Measured properties

| composition | unit cell, lab-measured |
|---|---|
| (MgO)(Al2O3)1.21 (Fd-3m, ceramic, spinel, doped with 0.20 at.% Li) | a = 8.065 Å |
| Cs (footnoted temperature not shown) | a = 6.13 Å |
| CePrPbSi2S8 (trigonal) | a = 8.995 Å, c = 26.753 Å |
| Au0.45Sb0.55Li (ordered Zintl phase) | a = 6.434 Å |